Experimental results

Task: give the experimental result for NbSi2 (pycnometric).
Answer: density 5.45 g/cm³

Task: give the experimental result for Ca (initial density of shock samples).
Answer: density 1.52 g/cm³

Q: What density has been measured for Ca2SiO4 (II, orthorhombic, 298 K)?
A: 3.28 g/cm³.

Task: give the experimental result for W (fibre or wire).
Answer: density 19.3 g/cm³

Task: give the experimental result for AlO(OH) (boehmite, specific gravity).
Answer: density 3.1 g/cm³

Task: give the experimental result for Ag2BaGeSe4 (orthorhombic, calculated from X-ray cell).
Answer: density 5.821 g/cm³

Q: What density has been measured for NbTe2 (C2/m, monoclinic, distorted octahedral)?
A: 7.37 g/cm³.

Q: What density has been measured for TeO2 (P41212, paratellurite, from unit cell)?
A: 6.043 g/cm³.

Task: give the experimental result for Cu2SiSe3 (β, monoclinic).
Answer: density 5.237 g/cm³

Task: give the experimental result for Mn (from specific gravity).
Answer: density 7.42 g/cm³

Task: give the experimental result for MgI2 (P-3m1, C6).
Answer: density 4.48 g/cm³

Q: What density has been measured for CaHI (P4/nmm, PbClF type, 298 K)?
A: 3.65 g/cm³.

Q: What density has been measured for Pb3(CO3)2(OH)2 (pigment, from specific gravity)?
A: 6.7 g/cm³.

Task: give the experimental result for LiCrS2 (P-3m1, ordered NiAs type, X-ray density).
Answer: density 3.26 g/cm³

Task: give the experimental result for Mn (cubic (complex), 295 K).
Answer: density 7.44 g/cm³

Q: What density has been measured for Mo2S3?
A: 5.75 g/cm³.

Q: What density has been measured for Fe80B20 (amorphous, metallic glass)?
A: 7.4 g/cm³.

Task: give the experimental result for Cu2EuGeS4 (trigonal, calculated from X-ray cell).
Answer: density 4.832 g/cm³

Task: give the experimental result for Ag2Te (Ag2Te II (cubic), 523 K).
Answer: density 7.986 g/cm³

Task: give the experimental result for BeAl2O4 (chrysoberyl, specific gravity of natural gem).
Answer: density 3.71 g/cm³

Q: What density has been measured for ZnIn2S4 (layered hexagonal)?
A: 4.38 g/cm³.

Q: What density has been measured for ZnGa2Se4 (defect chalcopyrite (uncertain))?
A: 5.21 g/cm³.

Q: What density has been measured for Li (Fm-3m, ccp, 78 K)?
A: 0.5445 g/cm³.

Task: give the experimental result for Fe0.85Si0.15 (298 K).
Answer: density 7.42 g/cm³